Laboratory data

- Pb (polycrystal, lattice self-diffusion, for Pb): diffusion prefactor D0 (measured) 1.2 cm²/s
- SiO2 (amorphous, silica glass, for H2O): diffusion prefactor D0 (measured) 1e-06 cm²/s